Values from experiment

composition & method & defect level above the valence band [eV] \\
\hline
PbS (acceptor, approximate, for Pb vacancy) & experiment & 0.01 \\
Si (acceptor, defect configuration uncertain, for Ni) & experiment & 0.18 \\
GaAs (for Cu) & experiment & 0.44 \\
Si (acceptor, substitutional, dilute limit, for B) & experiment & 0.045 \\
Si (emission activation energy, for dislocation) & experiment & 0.35 \\
AlN (film, acceptor, heavily Mg-doped, for Mg) & experiment & 0.63 \\
Si (metastable defect, for interstitial Fe-substitutional Ga pair) & experiment & 0.23 \\
SiC (film, 6H, deep B centre, B-implanted Al-doped epitaxial layer, for B) & experiment & 0.58 \\
Hg0.61Cd0.39Te (film, acceptor, Sb-doped sample, for Hg vacancy) & experiment & 0.011 \\
Ge (acceptor, second ionization level (E2), for Mn) & experiment & 0.37 \\
UO2 (acceptor, for excess O) & experiment & 0.4 \\
GaN (acceptor, -/0 transition, N site, for C) & experiment & 0.92 \\